Mg3Nd2(NO3)12(H2O)24 (at 656.3 nm, hexagonal, in the basal plane) | experimental | refractive index 1.5228
ZnSO4(H2O)7 (at 486 nm, orthorhombic, middle principal value) | experimental | refractive index 1.486
H2O (at 486 nm, hexagonal ice, in the basal plane, 270 K) | experimental | refractive index 1.3133
LiNbO3 (at 532 nm, in the basal plane) | experimental | refractive index 2.3117
FeSO4(H2O) (at 589 nm, middle principal value) | experimental | refractive index 1.623
ZnS (film, at 550 nm, listed at 308 K, probably substrate temperature) | experimental | refractive index 2.3
MnSiO3 (at 589 nm, rhodonite, natural mineral, may contain Ca, least principal value) | experimental | refractive index 1.72
Na2BeSi2O6 (Fdd2, at 589 nm, chkalovite, least principal value) | experimental | refractive index 1.544
Si (at 1550 nm) | experimental | refractive index 3.48
NiSeO4(H2O)6 (at 589 nm, tetragonal, in the basal plane) | experimental | refractive index 1.5393
MgCO3 (at 589 nm, along c) | experimental | refractive index 1.509
LiB3O5 (long-wavelength electronic limit n_inf, extrapolated, least principal value) | experimental | refractive index 1.571